Measured properties

KCoF3 (perovskite, G-type) | experimental | magnetic order antiferromagnetic
EuTiO3 (under compressive strain) | experimental | magnetic order antiferromagnetic
Fe6.78S8 (Imm2, pyrrhotite-4C) | experimental | magnetic order ferrimagnetic
CuO (bulk) | experimental | magnetic order antiferromagnetic
CsFeF3 (hexagonal BaTiO3 type (6H)) | experimental | magnetic order ferrimagnetic
YBa2Cu3O6 (powder, moments on Cu(2) sites, low oxygen content (y near 6)) | experimental | magnetic order antiferromagnetic
Nd0.5Sr0.5MnO3 (charge-ordered, ferromagnetic metal at higher temperature) | experimental | magnetic order antiferromagnetic
DyCr4Al8 | experimental | magnetic order antiferromagnetic
YBa2Cu3O6 (tetragonal, Cu(2) sublattice) | experimental | magnetic order antiferromagnetic
NpRhGa5 (q = (0 0 1/2), moments along [110] below TN2) | experimental | magnetic order antiferromagnetic
Ce5Rh3 (Pu5Rh3 type) | experimental | magnetic order antiferromagnetic
ErRh2Si2 (4.2 K) | experimental | magnetic order antiferromagnetic